formula	Young's modulus (measured) [GPa]
Al2O3 (ceramic, 99.5% purity, 298 K)	359